- Ag3Pb6Sb11S24 (P21/c, at 580 nm, ramdohrite, R1, lower of two polarised values): reflectance (lab-measured) 35.3 %
- W (at 600 nm): reflectance (lab-measured) 51 %
- MnS2 (Pa-3, at 640 nm, hauerite): reflectance (lab-measured) 22.5 %
- Hg3(CO3)(OH)(H2O)2 (Pbca, at 589 nm, peterbaylissite, R1, lower of two polarised values, in air): reflectance (lab-measured) 10.9 %
- PbMnTeO6 (at 470 nm, kuranakhite): reflectance (lab-measured) 24.4 %
- Ag (film, at 650 nm): reflectance (lab-measured) 98.8 %
- Al (at 1600 nm, polished surface, 298 K): reflectance (lab-measured) 97 %
- Al (film, at 400 nm, approximate average): reflectance (lab-measured) 89 %